composition	electron mass (lab-measured) [m_e]
GaAs (Γ minimum)	0.067
SnO2 (film, Sb-doped film)	0.25
GaN0.004As0.996 (film, 5.5e+18 carriers per cm³, density-of-states, at Fermi level, heavily n-type, 298 K)	0.029
PbTe (conductivity mass, band edge, from mt and ml, 4 K)	0.034
Ge (Fd-3m, diamond, conductivity)	0.119
PbTe (Fm-3m, NaCl-type, transverse)	0.0223
Si (density-of-states)	1.08
In0.53Ga0.47As (F-43m, zinc blende, 300 K)	0.045
GaAs (band-edge mass, conduction band minimum, 298 K)	0.064
Bi2Te2.7Se0.3 (n-type, from galvanomagnetic measurements)	0.57
Si (transport (conductivity) effective mass, 298 K)	0.26
GaAs (5.4e+18 carriers per cm³, n-type, heavily doped)	0.089
GaAs	0.06
SnSe2 (effective mass, n-type, uncertainty 0.2)	0.4
Cu3AsSe4 (2.7e+18 carriers per cm³, n-type, 298 K)	0.22
InAs0.9P0.1 (polycrystal, 9.7e+15 carriers per cm³, n-type, 300 K)	0.03